Laboratory data

According to lab measurements, U (α, along b) has a linear thermal expansion coefficient of -3.5 10⁻⁶/K.
In the laboratory, La0.6Sr0.4FeO3 (ceramic, perovskite, oxygen-deficient (3-delta), 298 to 1023 K) shows a linear thermal expansion coefficient of 12.65 10⁻⁶/K.
According to lab measurements, U0.8Pu0.2N (700 K) has a linear thermal expansion coefficient of 7.7 10⁻⁶/K.
According to lab measurements, Zn2SiO4 (ceramic, about 95% pure, balance glass, 298 to 473 K) has a linear thermal expansion coefficient of 1.2 10⁻⁶/K.
According to lab measurements, Ni (786 K) has a linear thermal expansion coefficient of 15.95 10⁻⁶/K.
In the laboratory, CdGeP2 (along a, 300 to 1030 K) shows a linear thermal expansion coefficient of 8.9 10⁻⁶/K.
In the laboratory, Sc (P63/mmc, α, hcp, along c) shows a linear thermal expansion coefficient of 15.2 10⁻⁶/K.
In the laboratory, MgSiO3 (enstatite, 293 to 673 K) shows a linear thermal expansion coefficient of 9 10⁻⁶/K.
According to lab measurements, TiO2 (I41/amd, anatase, along c, 298 to 1073 K) has a linear thermal expansion coefficient of 13.5 10⁻⁶/K.
According to lab measurements, Cu (polycrystal, average) has a linear thermal expansion coefficient of 16.8 10⁻⁶/K.
In the laboratory, V3N (10% porosity, 293 to 1373 K) shows a linear thermal expansion coefficient of 8.1 10⁻⁶/K.
According to lab measurements, SiO2 (amorphous, silica optical fiber, typical value) has a linear thermal expansion coefficient of 0.54 10⁻⁶/K.